Experiments find that CaSiO3 (wollastonite, triclinic) has a unit cell of a = 7.926 Å, b = 7.32 Å, c = 7.065 Å.
Experiments find that As (orthorhombic, black phosphorus type) has a unit cell of b = 10.96 Å.
Experiments find that K(UO2)(AsO4)(H2O)3 (abernathyite, pseudo-cell P4/nmm, Z = 2) has a unit cell of a = 7.17 Å, c = 9.08 Å.
Experiment gives TiC0.5N0.5 (Fm-3m, NaCl type) a unit cell of a = 4.286 Å.
Experiment gives CaTiO3 (Pm-3m, cubic perovskite, pseudocubic) a unit cell of a = 3.85 Å.
Experiments find that EuF2 (Fm-3m, fluorite, 298 K) has a unit cell of a = 5.8 Å.
Experiment gives LiBi (P4/mmm, tetragonal) a unit cell of a = 3.368 Å, c = 4.256 Å.
Experiment gives Pb2In6Se11 (monoclinic) a unit cell of a = 13.68 Å, b = 4.06 Å, c = 29.08 Å.